formula & method & grain-boundary energy [J/m²] \\
\hline
Au (fcc, coherent twin boundary) & experiment & 0.015 \\
Ag (polycrystal, nonspecial (random) boundaries, 1203 K) & experiment & 0.45 \\
Au & experiment & 0.364 \\
Cu (Fm-3m, fcc, coherent twin boundary) & experiment & 0.021 \\
Pt (grain boundary, generally at elevated temperature) & experiment & 1 \\
Fe (low-angle boundary, misorientation 5.90 deg) & experiment & 0.612 \\
W & experiment & 1.07 \\
Sn (high-angle boundary, from groove-angle ratio and measured surface energy, 486 K) & experiment & 0.16 \\
Si (high-angle boundary, 1473 K) & experiment & 0.5 \\
Zn & experiment & 0.34 \\
Ni (polycrystal, large-angle boundaries, free energy) & experiment & 0.69 \\
Ni (polycrystal, nonspecial (random) boundaries, 1573 K) & experiment & 0.728 \\